{"formula": "MgSiO3 (orthorhombic, Hill average from single-crystal elastic constants, 298 K)", "source": "experimental", "shear modulus [GPa]": 75.67}
{"formula": "Th (fcc)", "source": "experimental", "shear modulus [GPa]": 28}